Values from experiment

- Fe0.92O (Fm-3m, powder, NaCl-type cubic (B1), to rhombohedral, hydrostatic (neon medium), 500 K): transition pressure (experimental) 31 GPa
- BeSe (ZnS type, to NaCl or NiAs type, coordination 4 to 6): transition pressure (experimental) 56 GPa
- InSb (F-43m, zincblende, to white-tin structure): transition pressure (experimental) 2.3 GPa
- CsPbI3 (Pnma, to monoclinic C2/m, onset on loading; complete at 18.1 GPa): transition pressure (experimental) 6.9 GPa
- HfW2O8 (α, cubic, to orthorhombic γ): transition pressure (experimental) 0.62 GPa
- TmVO4 (scheelite, to fergusonite, second transition on compression): transition pressure (experimental) 23 GPa
- ZnSe (F-43m, zincblende, to NaCl-type structure, 298 K): transition pressure (experimental) 13.5 GPa
- Fe2O3 (Fd-3m, maghemite, to α-Fe2O3, 298 K): transition pressure (experimental) 35 GPa
- CdS (P63mc, wurtzite, to NaCl structure, on pressure increase, 298 K): transition pressure (experimental) 2.3 GPa
- C (graphite, to diamond, onset under shock, pyrolytic graphite, along c): transition pressure (experimental) 20 GPa
- NaClO3 (II, to phase III, 373 K): transition pressure (experimental) 3.0891 GPa
- Eu (to h (hexagonal close-packed)): transition pressure (experimental) 12.5 GPa
- Fe (Im-3m, cI2-W type (bcc), to hP2-Mg type (hcp), 298 K): transition pressure (experimental) 13 GPa
- ZnTe (third of three listed transitions, 298 K): transition pressure (experimental) 12.9 GPa
- ZnSe (F-43m, zincblende, to NaCl structure): transition pressure (experimental) 13.7 GPa
- HgTe (F-43m, sphalerite, to hexagonal cinnabar structure, approximate): transition pressure (experimental) 1.4 GPa